Researchers measured TaFe2 (P63/mmc, MgZn2 type (C14)) and found that its unit cell is a = 4.852 Å, c = 7.896 Å.